Reported measurements

C (diamond, indirect, 295 K) | experimental | band gap 5.4 eV
GaP (cubic (Td), indirect) | experimental | band gap 2.4 eV
ZnS | experimental | band gap 3.8 eV
InSb (F-43m, zincblende, direct, 300 K) | experimental | band gap 0.2 eV
V2O5 | experimental | band gap 2.3 eV
BaCuSeF (P4/nmm, bulk sample, undoped, 298 K) | experimental | band gap 3.0 eV
CdGa2Se4 (I-4, indirect, photoconductivity) | experimental | band gap 2.2 eV
Kr (solid) | experimental | band gap 11.6 eV
CuIn5Se8 (ordered vacancy compound) | experimental | band gap 1.3 eV
Bi2Te3 | experimental | band gap 0.2 eV
GaP0.1As0.9 (polycrystal, 1e+17 carriers per cm³, direct, electroreflectance, 300 K) | experimental | band gap 1.6 eV
CdGeAs2 (I-42d, chalcopyrite, direct, undoped, 300 K) | experimental | band gap 0.5 eV
Si (indirect) | experimental | band gap 1.2 eV
CuGaS2 | experimental | band gap 2.5 eV
ZnTe (direct; zincblende and wurtzite not distinguished, 300 K) | experimental | band gap 2.3 eV
ZnO | experimental | band gap 3.4 eV